Values from experiment

compound & method & Knoop hardness [kgf/mm²] \\
\hline
NbC (cubic, 823 K) & experiment & 1000 \\
KCl & experiment & 8 \\